MoB (α, tetragonal, theoretical density from lattice) | experimental | density 8.77 g/cm³